The band-gap energy is 0 eV for KOs2O6 and 0 eV for SrOs4As12.